Reported measurements

composition & method & density [g/cm³] \\
\hline
Na2CO3(H2O)7 (given as specific gravity) & experiment & 1.5 \\
CaCO3 (R-3c, calcite, 298 K) & experiment & 2.7 \\
Zn (rolled, 293 K) & experiment & 7.2 \\
Sr(Co0.33Nb0.67)O3 (perovskite-type) & experiment & 5.6 \\
NaCrSi2O6 (kosmochlor) & experiment & 3.6 \\
Fe2B(PO4)3 (hexagonal, calculated from X-ray cell) & experiment & 3.3 \\
(NPF2)4 (P21/c, monoclinic, high-temperature form) & experiment & 2.2 \\
PbCO3 (Pnma, cerussite) & experiment & 6.6 \\
Pu (β, monoclinic, phase stable 122 to 206 C) & experiment & 18 \\
K2SiF6 (cubic) & experiment & 2.7 \\
CrI2 (monoclinic) & experiment & 5.2 \\
NaMg3Al6(BO3)3Si6O18(OH)4 (R3m, dravite) & experiment & 3 \\